Table 2. Band gap of some solids
Material	Eg (eV)
Li2PbGeS4	2.41
Li2In2SiS6	3.61